Measured properties

compound & method & unit cell \\
\hline
CdTiO3 (orthorhombic perovskite) & experiment & a = 5.301 Å, b = 7.606 Å, c = 5.419 Å \\
Cr2Se3 (P3, powder, T (trigonal, P3), full superstructure cell, Z = 48) & experiment & a = 12.509 Å, c = 34.765 Å \\
Cd0.95Ni0.02Mg0.03S (P63mc, film, wurtzite, nominal composition) & experiment & a = 4.109 Å, c = 6.674 Å \\
PdP2 (powder, C-centred cell setting (C2/c or Cc)) & experiment & a = 6.777 Å, b = 5.856 Å, c = 6.206 Å \\
PaF5 (tetragonal) & experiment & a = 11.53 Å, c = 5.19 Å \\
ZnDy6Si2S14 (hexagonal) & experiment & a = 9.738 Å, c = 5.609 Å \\
Re (P63/mmc, hcp, 298 K) & experiment & a = 2.75 Å \\
La2CoO4 & experiment & c = 12.55 Å \\
Sr(Co0.33Ta0.67)O3 (hexagonal ordered Ba(Sr0.33Ta0.67)O3 type perovskite) & experiment & a = 5.63 Å, c = 6.937 Å \\
Ca2Li2P6O18(H2O)8 & experiment & a = 7.767 Å, b = 10.144 Å, c = 7.225 Å \\
KCr(SO4)2 (H3_2) & experiment & a = 4.75 Å, c = 8.05 Å \\
LaVO3 & experiment & a = 5.546 Å, b = 5.546 Å, c = 7.827 Å \\
(NH4)6Sb4F12(SO4)3 (P3, trigonal, 153 K) & experiment & a = 16.993 Å, c = 7.514 Å \\
PuBe13 (Fm-3c, NaZn13 type) & experiment & a = 10.254 Å \\
YbRhSb (powder, ε-TiNiSi type) & experiment & a = 7.004 Å, b = 4.492 Å, c = 7.731 Å \\
BaCaB2O5 & experiment & a = 6.568 Å, b = 20.545 Å, c = 8.201 Å \\
BaUO3.06 (powder, cubic perovskite) & experiment & a = 4.401 Å \\
Ti2Ni (f.c.c., Fe3W3C type) & experiment & a = 11.333 Å \\
TaSe2 (P63/mmc, 4Hb) & experiment & a = 3.455 Å \\
Li2Ge7O15 (paraelectric orthorhombic) & experiment & a = 7.406 Å, b = 16.696 Å, c = 9.61 Å \\
TlPbAs2SbS6 (jentschite, monoclinic) & experiment & a = 8.121 Å \\
Pu2C3 (I-43d, D5c) & experiment & a = 8.132 Å \\
Sr4Dy6Si6O24(OH)2 (apatite, hydrothermally synthesized) & experiment & a = 9.43 Å, c = 6.92 Å \\
TiCu2 (VAu2 type) & experiment & b = 7.95 Å \\